Laboratory data

Q: What static permittivity has been measured for Li2SO4(H2O) (monoclinic, constant stress, physical axis 1, along X1)?
A: 5.6.

Task: give the experimental result for SiO2 (amorphous, quartz glass).
Answer: static permittivity 3.8

Q: What static permittivity has been measured for Pb0.75Ca0.25Cr0.5Nb0.5O3 (ceramic, perovskite, at microwave frequencies)?
A: 48.

Q: What static permittivity has been measured for Sr0.6Ba0.4Nb2O6 (ceramic, approximate typical value, depends on preparation)?
A: 607.

Q: What static permittivity has been measured for Bi12GeO20 (clamped, component eps11, 298 K)?
A: 38.

Task: give the experimental result for SiO2 (amorphous, fused silica, at 50 Hz).
Answer: static permittivity 4

Task: give the experimental result for MoS2 (2H, in the basal plane).
Answer: static permittivity 15

Task: give the experimental result for Al2O3 (film, approximate, insulating layer).
Answer: static permittivity 9

Q: What static permittivity has been measured for KH2AsO4 (in the basal plane)?
A: 52.

Q: What static permittivity has been measured for Cu2S (chalcocite, real part at 2.45 GHz, lossy mineral sample, 573 K)?
A: 12.

Task: give the experimental result for Bi4Ti3O12 (ceramic, at 1 MHz, 298 K).
Answer: static permittivity 155

Q: What static permittivity has been measured for K0.8Na0.2NbO3 (at 1 kHz, free (constant stress), poled along [001]C, along [001], 298 K)?
A: 313.

Q: What static permittivity has been measured for SiO2 (amorphous, fused silica, 1 kHz to 100 MHz, 298 K)?
A: 3.8.

Q: What static permittivity has been measured for SiO2 (amorphous, vitreous silica, at 1 kHz, high hydroxyl, low alkali, 573 K)?
A: 4.

Task: give the experimental result for Bi3.75Nd0.25Ti3O12 (ceramic).
Answer: static permittivity 128

Q: What static permittivity has been measured for Pb0.6Ca0.4Zr0.6Fe0.2Nb0.2O3 (ceramic, at microwave frequency)?
A: 141.

Q: What static permittivity has been measured for MgSO4 (at 0.5 MHz, 293 K)?
A: 8.2.

Q: What static permittivity has been measured for SiO2 (amorphous, quartz glass, at 1 MHz)?
A: 4.

Q: What static permittivity has been measured for BaTiO3 (tetragonal, [111]-poled multidomain, 8 um domains, constant stress, along [111], 298 K)?
A: 2240.

Task: give the experimental result for MnNb2O6 (5-500 kHz, along c, 298 K).
Answer: static permittivity 31

Task: give the experimental result for Al2O3 (hexagonal, at 9.1 GHz).
Answer: static permittivity 10

Task: give the experimental result for InAs (300 K).
Answer: static permittivity 14

Q: What static permittivity has been measured for YbS (Fm-3m, 77 K)?
A: 9.6.

Q: What static permittivity has been measured for Er2BaZnO5 (ceramic, at 9.9 GHz)?
A: 16.